BaSnS2 (mean over 3-coordinate Sn(II), for Sn-S) was studied experimentally, and its bond length equals 2.6 Å.
As measured, FeF2 (P42/mnm, rutile, four longer bonds of octahedron, for Fe-F) is found to have a bond length of 2.1 Å.
As measured, Na3Li5Mn5O9 (R-3m, for Na-O) is found to have a bond length of 2.5 Å.
CuF2 (distorted rutile, 4 short bonds of distorted octahedron, for Cu-F) was studied experimentally, and its bond length equals 1.9 Å.
As measured, K3Hg(NO2)4(NO3) (second nitrite ligand, shorter bond, for Hg-O) is found to have a bond length of 2.4 Å.
(NH4)2Cu(SO4)2(H2O)6 (water H2O(9), first H, riding-motion corrected, for O-H) was studied experimentally, and its bond length equals 0.99 Å.
As measured, CdS (zincblende, for Cd-S) is found to have a bond length of 2.5 Å.
As measured, BAs (F-43m, zincblende, for B-As) is found to have a bond length of 2.1 Å.